{"formula": "SiC (2H, indirect)", "source": "experimental", "band gap [eV]": 3.3}
{"formula": "CuInS2 (thermal gap, 300 K)", "source": "experimental", "band gap [eV]": 1.5}
{"formula": "InSb (77 K)", "source": "experimental", "band gap [eV]": 0.25}
{"formula": "BaO (cubic, 300 K)", "source": "experimental", "band gap [eV]": 3.8}
{"formula": "CdTe (film, direct)", "source": "experimental", "band gap [eV]": 1.46}
{"formula": "ZnO (0 K)", "source": "experimental", "band gap [eV]": 3.42}
{"formula": "TlS2", "source": "experimental", "band gap [eV]": 1.4}
{"formula": "InN (F-43m, film, zincblende, zero-density gap, corrected for band filling and calculated band-gap renormalization, spectroscopic ellipsometry, 298 K)", "source": "experimental", "band gap [eV]": 0.6}
{"formula": "ZnGeAs2", "source": "experimental", "band gap [eV]": 1.0}
{"formula": "Ag0.5Pb1.75GeSeS3 (cubic, n-type, 100 K)", "source": "experimental", "band gap [eV]": 2.0}
{"formula": "MoO3 (α)", "source": "experimental", "band gap [eV]": 3.2}
{"formula": "Zn2In2S5 (R3m, IIIa, direct, E perpendicular to c, reflection, 300 K)", "source": "experimental", "band gap [eV]": 2.62}
{"formula": "GaSb (ZnS type, 298 K)", "source": "experimental", "band gap [eV]": 0.7}
{"formula": "ZnGa2Se4 (approximate value, 298 K)", "source": "experimental", "band gap [eV]": 2.2}
{"formula": "Te (approximate value)", "source": "experimental", "band gap [eV]": 0.34}
{"formula": "Hg0.8Cd0.2Te (77 K)", "source": "experimental", "band gap [eV]": 0.1}